Y2Fe10.5Mn3.5B (P42/mnm, 8 K) by measurement -> magnetic order ferromagnetic
CePdIn (P-62m, ZrNiAl type) by measurement -> magnetic order antiferromagnetic
YBa2Cu3O6 (Cu moments, at low temperature) by measurement -> magnetic order antiferromagnetic
Fe3Si4O10(OH)2 (minnesotaite, 2:1 layer silicate) by measurement -> magnetic order antiferromagnetic
Sm2NiMnO6 (P21/c, ceramic, monoclinic double perovskite) by measurement -> magnetic order ferromagnetic
HoNi2B2C by measurement -> magnetic order antiferromagnetic
HoCrO3 (orthorhombic, canted) by measurement -> magnetic order antiferromagnetic
Nd0.75Bi0.25MnO3 (Pnma, orthorhombic perovskite) by measurement -> magnetic order antiferromagnetic
Mn(NH3)6Cl2 (below 0.60 K) by measurement -> magnetic order antiferromagnetic
FeBr2 (hexagonal) by measurement -> magnetic order antiferromagnetic
NdFe2Si2 by measurement -> magnetic order antiferromagnetic
DyCrO3 (perovskite) by measurement -> magnetic order antiferromagnetic
HoMn2 (P63/mmc, C14) by measurement -> magnetic order ferrimagnetic
Ca3Cu3(PO4)4 by measurement -> magnetic order ferromagnetic
Pr0.7Ca0.3Mn0.8Cr0.2O3 (Pnma, orthorhombic perovskite) by measurement -> magnetic order ferromagnetic
MnNi3 (ordered, FeNi3 type, atomically ordered) by measurement -> magnetic order ferromagnetic